The band gap of CoTa2 is 0 eV, as it is metallic.

For Co0.3333TiS2, the band gap is zero.